- Pb7O4(SeO4)2(TeO3) (triclinic): unit cell (measured) a = 7.319 Å, b = 10.37 Å, c = 11.632 Å